Band gap
- SrLiAl3N4: 4.7 eV
- HfNCl: 3.5 eV